Reported measurements

Task: give the experimental result for ZnS (film, antireflection coating layer).
Answer: refractive index 2.32

Task: give the experimental result for Ca4(CO3)Si6Al6O24 (I4/m, at 589 nm, meionite, along c).
Answer: refractive index 1.558

Task: give the experimental result for MgSiO3 (at 589 nm, orthorhombic perovskite, least principal value).
Answer: refractive index 1.722

Q: What refractive index has been measured for (NH4)2MnF5 (at 589 nm, middle principal value)?
A: 1.495.

Task: give the experimental result for KCl (visible region).
Answer: refractive index 1.49

Q: What refractive index has been measured for B (film, at 1600 nm, vacuum evaporated, 0.285 um thick)?
A: 3.1.

Q: What refractive index has been measured for K2PtCl4 (at 589 nm, along c)?
A: 1.553.

Task: give the experimental result for Ca5(PO4)3F (at 589 nm, apatite, along c).
Answer: refractive index 1.642